Values from experiment

SrTiO3 (film) | experimental | static permittivity 150
CaO (cubic, at 1 MHz) | experimental | static permittivity 11
Al2O3 (ceramic, at 2460 MHz, sintered, density 3.91 g/cm3, 295 K) | experimental | static permittivity 9.2
(NH4)H2PO4 (unclamped, low frequency, in the basal plane) | experimental | static permittivity 56